Reported measurements

When Ti3W2Si10 (incongruent, peritectic to liquid + WSi2) is measured, the melting point is 1680 °C.
Researchers measured TiC (Fm-3m, NaCl type) and found that its melting point is 3180 °C.
Researchers measured HfC (NaCl type) and found that its melting point is 3890 °C.
Researchers measured BiI3 and found that its melting point is 403 °C.
Researchers measured Eu8Ga16Ge30 (Pm-3n, type-I clathrate (β), congruent) and found that its melting point is 699 °C.
Researchers measured PbSO4 and found that its melting point is 1080 °C.
Researchers measured Eu and found that its melting point is 829 °C.
Researchers measured Mo (cubic) and found that its melting point is 2623 °C.